What is the band gap of InPd? It has none, as it is a metal.

BiPd is metallic, so its band gap is 0 eV.

Pb₂Pd is a metal (Eg = 0 eV).

SrPdGe₃ is a metal (Eg = 0 eV).

For CePd₂Ga, the band gap is zero.

Pd1.25Te2 has a band gap of 0 eV. It is a metal.